Laboratory data

Q: What linear thermal expansion coefficient has been measured for S (rhombic)?
A: 90 10⁻⁶/K.

Task: give the experimental result for KH2PO4 (along a, 223 to 323 K).
Answer: linear thermal expansion coefficient 24.9 10⁻⁶/K

Task: give the experimental result for SiO2 (amorphous, fused silica, 218 to 373 K).
Answer: linear thermal expansion coefficient 0.5 10⁻⁶/K

Task: give the experimental result for SiO2 (α-quartz, along c, 293 K).
Answer: linear thermal expansion coefficient 7 10⁻⁶/K

Q: What linear thermal expansion coefficient has been measured for VAl6?
A: 15.9 10⁻⁶/K.

Task: give the experimental result for Er (150 K).
Answer: linear thermal expansion coefficient 8.4 10⁻⁶/K

Task: give the experimental result for CsI (Pm-3m, CsCl structure, 100 K).
Answer: linear thermal expansion coefficient 40.7 10⁻⁶/K

Q: What linear thermal expansion coefficient has been measured for LaSc3(BO3)4?
A: 12.3 10⁻⁶/K.

Q: What linear thermal expansion coefficient has been measured for Pr (along c, 293 K)?
A: 14 10⁻⁶/K.

Q: What linear thermal expansion coefficient has been measured for Ag (approximate)?
A: 20 10⁻⁶/K.

Q: What linear thermal expansion coefficient has been measured for TaBe12 (polycrystal, 300 to 589 K)?
A: 10.4 10⁻⁶/K.

Q: What linear thermal expansion coefficient has been measured for HfW2O8 (mean over range, isotropic material, 0 to 1050 K)?
A: -8.7 10⁻⁶/K.

Q: What linear thermal expansion coefficient has been measured for NbC (cubic)?
A: 6.84 10⁻⁶/K.

Q: What linear thermal expansion coefficient has been measured for CsNaCaTh(Si8O20) (tetragonal, along c, 1173 K)?
A: 2.4 10⁻⁶/K.

Q: What linear thermal expansion coefficient has been measured for Al2O3 (mean linear, 273 to 1273 K)?
A: 8.8 10⁻⁶/K.

Task: give the experimental result for Al2O3 (ceramic, 99.5% pure, 298 K).
Answer: linear thermal expansion coefficient 6 10⁻⁶/K